{"formula": "LiNbO3 (congruent composition, about 49% Li2O)", "source": "experimental", "melting point [°C]": 1240}
{"formula": "Nb3Sn (Pm-3n, β-W structure, incongruent (peritectic))", "source": "experimental", "melting point [°C]": 2130}
{"formula": "Al2O3 (sapphire, 0.1 wt% Ti-doped)", "source": "experimental", "melting point [°C]": 2050}
{"formula": "BrF3 (solid)", "source": "experimental", "melting point [°C]": 8}
{"formula": "Pt0.912Pd0.088 (liquidus, 5 wt% Pd)", "source": "experimental", "melting point [°C]": 1760}
{"formula": "Re", "source": "experimental", "melting point [°C]": 3130}
{"formula": "Tm (hexagonal)", "source": "experimental", "melting point [°C]": 1540}
{"formula": "Mg2Ge", "source": "experimental", "melting point [°C]": 1100}
{"formula": "MnSb (hexagonal)", "source": "experimental", "melting point [°C]": 840}
{"formula": "MoB2 (nominal composition, phase is off-stoichiometric)", "source": "experimental", "melting point [°C]": 2250}
{"formula": "GdScO3 (orthorhombic perovskite)", "source": "experimental", "melting point [°C]": 2130}
{"formula": "CaF2", "source": "experimental", "melting point [°C]": 1420}
{"formula": "Fe2Zr", "source": "experimental", "melting point [°C]": 1640}
{"formula": "TaN", "source": "experimental", "melting point [°C]": 2890}
{"formula": "Cr2O3 (rhombohedral)", "source": "experimental", "melting point [°C]": 2340}
{"formula": "NaMnCl3 (incongruent)", "source": "experimental", "melting point [°C]": 428}